Experimental results

## Gd33Fe67 (amorphous, for Fe-Fe)
Measured results
bond length: 2.54 Å

## Ba2CuF6 (Cmce, powder, orthorhombic, Cmca, shortest of three pairs, for Cu-F)
Measured results
bond length: 1.85 Å

## HfO2 (CaF2 type, for Hf-O)
Measured results
bond length: 2.22 Å

## TiS2 (P-3m1, CdI2 type, for Ti-S)
Measured results
bond length: 2.42 Å

## Na8Al6Si6O24Br2 (sodalite, for Na-Br)
Measured results
bond length: 2.888 Å

## TeO2 (Pbca, tellurite, shortest Te-O distance, for Te-O)
Measured results
bond length: 1.88 Å

## MgSiO3 (R-3, ilmenite, mean of six, for Si-O)
Measured results
bond length: 1.799 Å

## Na24In5O15 (I-43m, for In-In)
Measured results
bond length: 2.74 Å

## Ge (P43212, γ-Ge, tetragonal, decompressed from β-Ge, for Ge-Ge)
Measured results
bond length: 2.49 Å

## Na2SiO3 (Cmc21, average to bridging oxygen, for Si-O)
Measured results
bond length: 1.672 Å

## ErVO4 (I41/a, scheelite, high-pressure form, shorter of two distances, for Er-O)
Measured results
bond length: 2.333 Å

## GaCl2 (Pnna, orthorhombic, for Ga-Cl)
Measured results
bond length: 2.19 Å

## Ho20Ru4I28 (P-43m, shortest of several Ho-Ho distances, for Ho-Ho, 293 K)
Measured results
bond length: 3.5938 Å

## P (black phosphorus, shorter of two bond lengths within layer, for P-P)
Measured results
bond length: 2.22 Å

## Y3Fe5O12 (Ia-3d, garnet, octahedral Fe (16a site), for Fe-O)
Measured results
bond length: 2.01 Å

## CaMg(CO3)2 (approximate value, for Mg-O)
Measured results
bond length: 2.1 Å